Measured properties

formula & method & monoclinic angle β [°] \\
\hline
Ba(BrO3)2 (form I) & experiment & 134.17 \\
LiOH(H2O) (monoclinic) & experiment & 110 \\
CaTiSiO5 (sphene, monoclinic) & experiment & 113.95 \\
Al2(UO2)3(PO4)2(OH)6(H2O)10 (phuralumite) & experiment & 112 \\
La3Si8O4N11 & experiment & 114.85 \\
CaCuAlSi2O6(OH)3 (papagoite) & experiment & 100.5 \\
K2PaF7 (monoclinic) & experiment & 125.5 \\
WAl4 (ε, monoclinic) & experiment & 100.2 \\
Sr13.72Al12.32Eu0.28Si60.2O4.2N99.4 (monoclinic) & experiment & 90.121 \\
HoP5O14 (type II) & experiment & 91.34 \\
Mg2BN2Br (powder, monoclinic) & experiment & 109.35 \\
Pr1.1Sc2.9(BO3)4 (composition is that of the growth charge) & experiment & 105.38 \\
MgTh(NO3)6(H2O)8 & experiment & 97 \\
RbAlSi3O8 (feldspar, disordered T-site cations) & experiment & 116.29 \\
Ba2LaRuO6 (powder, monoclinic distorted perovskite) & experiment & 90.44 \\
Na3TaF8 (monoclinic) & experiment & 120.9 \\